{"formula": "Nb3Au (Im-3m, A2, arc-melted, quick-quenched)", "source": "measured", "superconducting temperature [K]": 1.2}
{"formula": "Mo6Se5Cl3", "source": "measured", "superconducting temperature [K]": 5.7}
{"formula": "Ir0.69Y0.31 (Fd-3m, C15)", "source": "measured", "superconducting temperature [K]": 1.98}
{"formula": "V3Ga", "source": "measured", "superconducting temperature [K]": 15.3}
{"formula": "Tl2Ba2CuO6 (Cmce, polycrystal, 2201, zero resistance, oxygen-variable, quenched in air from 860 C)", "source": "measured", "superconducting temperature [K]": 70}
{"formula": "Ir (Fm-3m, fcc)", "source": "measured", "superconducting temperature [K]": 0.11}
{"formula": "Ba2SmCu3O7 (one rounded value for the whole rare-earth series)", "source": "measured", "superconducting temperature [K]": 90}
{"formula": "TaS2 (4Hb)", "source": "measured", "superconducting temperature [K]": 2.5}
{"formula": "Bi2Sr2CaCu2O8 (Bi-2212, nominal oxygen content)", "source": "measured", "superconducting temperature [K]": 87}
{"formula": "In (film, quench-condensed at 6 K, lattice-disordered)", "source": "measured", "superconducting temperature [K]": 4.2}
{"formula": "NbSe2 (2H, approximate)", "source": "measured", "superconducting temperature [K]": 7}
{"formula": "Tl2Ba2Ca2Cu3O10 (film, Tl-2223, sputtered precursor, thallinated, on MgO, SrTiO3 or CeO2/sapphire)", "source": "measured", "superconducting temperature [K]": 115}
{"formula": "V3Si (film, highest value for films)", "source": "measured", "superconducting temperature [K]": 17}
{"formula": "Ba0.89Ir4P12 (Im-3, filled skutterudite)", "source": "measured", "superconducting temperature [K]": 5.6}
{"formula": "NbTaTiZrSiGe", "source": "measured", "superconducting temperature [K]": 7.4}
{"formula": "Zn (polycrystal, hexagonal)", "source": "measured", "superconducting temperature [K]": 0.844}
{"formula": "CW2 (L'3)", "source": "measured", "superconducting temperature [K]": 2.74}
{"formula": "TlBa2Ca2Cu3O9 (Tl1223, nominal parent formula)", "source": "measured", "superconducting temperature [K]": 110}
{"formula": "TlBa2Ca3Cu4O11 (approximate value)", "source": "measured", "superconducting temperature [K]": 125}
{"formula": "Li2Pd3B (polycrystal, approximate)", "source": "measured", "superconducting temperature [K]": 7}
{"formula": "Nb3Sn (Pm-3n, film, A15, disordered film deposited below 600 C, residual resistivity 206 uohm cm)", "source": "measured", "superconducting temperature [K]": 4.2}
{"formula": "Cr0.875Ir0.125 (Pm-3n, A15)", "source": "measured", "superconducting temperature [K]": 0.77}
{"formula": "InNb3 (Pm-3n, A15, made at high pressure and temperature)", "source": "measured", "superconducting temperature [K]": 9.2}
{"formula": "Gd2Ba4Cu7O15 (Cmmm, 247, maximum Tc; O15-delta)", "source": "measured", "superconducting temperature [K]": 45}